According to lab measurements, BaCuO2 (congruent, in air, approximate) has a melting point of 1015 °C.